Measured properties

Experiment gives HI (solid, at -70 C, 203 K) a static permittivity of 3.95. Experiment gives NH4H2PO4 (clamped, along c) a static permittivity of 13.8. Experiments find that SrTiO3 (at 3.2 GHz, 300 K) has a static permittivity of 300. Experiments find that Ba4.2(Sm0.8Nd0.2)9.2Ti18O54 (ceramic, at microwave frequency) has a static permittivity of 84. Experiments find that SiO2 (quartz, approximate value) has a static permittivity of 5. Experiments find that BaTiO3 (tetragonal 4mm, constant stress (free), along a) has a static permittivity of 2920. Experiments find that (NH4)2SO4 (at 100 kHz, in the basal plane, 123 K) has a static permittivity of 8. Experiments find that Be3Al2Si6O18 (beryl, at about 100 MHz, bluish crystal, along c) has a static permittivity of 5.55. Experiment gives SbSI (free (constant stress), approximate, along c, 273 K) a static permittivity of 2000. Experiment gives Al2O3 (amorphous, film, anodic oxide film) a static permittivity of 9.8. Experiments find that SiO2 (amorphous, at 100 MHz, 293 K) has a static permittivity of 3.81. Experiments find that Ca0.7Nd0.2TiO3 (ceramic, at 7 GHz) has a static permittivity of 107. Experiments find that KH2PO4 (at 100 kHz, along a, 298 K) has a static permittivity of 44.3. Experiments find that VO2 (monoclinic, semiconducting phase, below the metal-semiconductor transition, along a, 298 K) has a static permittivity of 18.3. Experiments find that SiO2 (α-quartz, average over crystal directions) has a static permittivity of 4.477. Experiments find that (PbMg0.3333Nb0.6667O3)0.67(PbTiO3)0.33 (multidomain, poled, along poling direction) has a static permittivity of 8200. Experiments find that K0.8Na0.2NbO3 (orthorhombic, at 10 kHz, pseudocubic direction, along [011], 298 K) has a static permittivity of 392. Experiment gives Ni(NH4)2(SO4)2(H2O)6 (first principal value, monoclinic crystal) a static permittivity of 6.76. Experiments find that CsCl (Pm-3m, CsCl structure, 200 K) has a static permittivity of 6.89. Experiments find that TiO2 (approximate) has a static permittivity of 80. Experiment gives BaTi0.92Ga0.08O2.96 (P63/mmc, ceramic, 6H hexagonal, at microwave frequency) a static permittivity of 72. Experiment gives Ba8Ta4Ti3O24 (ceramic, microwave frequency) a static permittivity of 40. Experiment gives HfO2 (film, crystalline anodic oxide on Hf) a static permittivity of 16. Experiment gives Ca(Al0.5Ta0.5)O3 (ceramic, at microwave frequency) a static permittivity of 20. Experiments find that Pb0.85Ca0.05Sr0.10Ti0.90Fe0.10O3 (ceramic, poled at 6 kV/mm, constant stress, along poling axis, along c) has a static permittivity of 200. Experiments find that Sr2Bi4Ti5O18 (ceramic, bismuth layer-structured, m = 5, orthorhombic, free permittivity, poled, grain-oriented, hot-forged) has a static permittivity of 432. Experiment gives PbSO4 (anglesite, principal axis 2) a static permittivity of 54.6. Experiments find that AlSb (F-43m, zincblende) has a static permittivity of 12.04. Experiments find that CaO has a static permittivity of 11.8. Experiment gives P (white (α-P4), 293 K) a static permittivity of 4.1. Experiments find that AlN (film, atomic layer deposited film) has a static permittivity of 8. Experiments find that InP (cubic) has a static permittivity of 12.35.